Measurements on Ca3Si2O7(H2O)3 (at 589 nm, afwillite, greatest principal value) yield a refractive index of 1.634.
By experiment, one obtains for Se (at 1150 nm, γ, hexagonal, in the basal plane, 296 K) a refractive index of 2.737.
By experiment, one obtains for MgF2 (polycrystal, at 5000 nm, Intran 1) a refractive index of 1.337.
By experiment, one obtains for SrMoO4 (at 589 nm, tetragonal) a refractive index of 1.91.